Measured properties

Task: give the experimental result for Mg2Ge (Fm-3m, powder, CaF2 type).
Answer: unit cell a = 6.36 Å

Q: What unit cell has been measured for Al5(CO3)(OH)13(H2O)5 (scarbroite, triclinic cell)?
A: a = 9.94 Å, b = 14.88 Å, c = 26.47 Å.

Task: give the experimental result for Al13Cr4Si4 (cubic).
Answer: unit cell a = 10.92 Å

Task: give the experimental result for YFeO3 (orthorhombic perovskite).
Answer: unit cell a = 5.28 Å, b = 5.59 Å, c = 7.6 Å

Q: What unit cell has been measured for Cs2Hg6S7 (tetragonal)?
A: a = 13.96 Å, c = 4.16 Å.

Task: give the experimental result for BC2N (cubic, diamond-like).
Answer: unit cell a = 3.64 Å

Task: give the experimental result for KAl3Si3O10(OH)2 (powder, muscovite, natural sample, 293 K).
Answer: unit cell a = 5.2 Å, b = 9.02 Å, c = 20.06 Å

Task: give the experimental result for Mn (I-43m, α).
Answer: unit cell a = 8.93 Å

Task: give the experimental result for Mn2P2O7.
Answer: unit cell a = 6.63 Å, b = 8.58 Å, c = 4.55 Å

Q: What unit cell has been measured for Pb2.3Mo15Se19 (hexagonal)?
A: a = 9.61 Å, c = 19.59 Å.

Task: give the experimental result for CaAg0.7Al3.3 (I4/mmm, CaZn2Al2 type).
Answer: unit cell a = 4.19 Å, c = 11.79 Å

Task: give the experimental result for SrTiO3 (cubic substrate).
Answer: unit cell a = 3.9 Å